Laboratory data

Researchers measured Cu (polycrystal, fcc) and found that its shear modulus is 43 GPa.